Reported measurements

| composition | refractive index, experimental |
|---|---|
| Al2SiO5 (at 589 nm, kyanite, natural mineral, greatest principal value) | 1.7 |
| YFeO3 (at 220-350 GHz, along c, 298 K) | 5 |
| Ca3Fe2(SiO4)3 (Ia-3d, at 589 nm, garnet, pure synthetic end member) | 1.9 |
| SiO2 (amorphous, film, reactively sputtered in argon with 0.1% oxygen) | 1.5 |
| B2O3 (film, plasma-deposited) | 1.5 |
| KNO3 (Pnma, at 589 nm, orthorhombic, middle principal value, 298 K) | 1.5 |
| Mg5(BO3)Cl2(OH)5(H2O)4 (at 589 nm, shabynite, least principal value) | 1.5 |
| Be2C | 2.6 |